Experimental results

composition, source, zone-centre LO phonon [meV]
"CdSe (from spacing of direct and LO-phonon-assisted emission lines, uncertainty 3 meV, 80 K)", experimental, 25
"GaN (F-43m, zincblende)", experimental, 93
"GaN (P63mc, wurtzite)", experimental, 92.4
"Ga0.92Al0.08As (GaAs-like mode, 300 K)", experimental, 36.08